In the laboratory, K2Mn(SO4)2(H2O)4 (293 K) shows a density of 2.234 g/cm³.